Experimental results

According to lab measurements, PdSn2 has a superconducting temperature of 3.34 K.

In the laboratory, Nb3Ge (Pm-3n, film, A15, high pressure dc sputtered) shows a superconducting temperature of 23.2 K.

In the laboratory, YRu2 (Laves) shows a superconducting temperature of 2.4 K.

According to lab measurements, NbSe2 (2H, bulk) has a superconducting temperature of 7 K.

In the laboratory, Sn shows a superconducting temperature of 3.721 K.

In the laboratory, LiFeP (approximate, ambient pressure) shows a superconducting temperature of 6 K.

According to lab measurements, KBi2 (Fd-3m, C15) has a superconducting temperature of 3.57 K.

According to lab measurements, Nb3Sn (film, highly disordered, sputtered at low table temperature) has a superconducting temperature of 2.9 K.

According to lab measurements, Bi2Sr2CaCu2O8 (Bi2212, underdoped, onset, oxygen content 8+delta) has a superconducting temperature of 70 K.

According to lab measurements, La1.81Sr0.19CuO4 (zero field) has a superconducting temperature of 34 K.

According to lab measurements, La1.85Sr0.15CuO4 (approximate, optimum doping) has a superconducting temperature of 38 K.

According to lab measurements, CW2 (cubic, fcc) has a superconducting temperature of 5.2 K.

In the laboratory, V0.5Ti0.49Mo0.01 (β, bcc) shows a superconducting temperature of 6.9 K.

According to lab measurements, YBa2Cu3O7 (Y-123, oxygen content 7-delta, optimally doped) has a superconducting temperature of 92 K.

In the laboratory, Bi2Sr2Ca0.62Y0.38Cu2O8 (Bi2212, underdoped by Y substitution, oxygen content nominal) shows a superconducting temperature of 57 K.

According to lab measurements, Sc3CoC4 (onset) has a superconducting temperature of 4.5 K.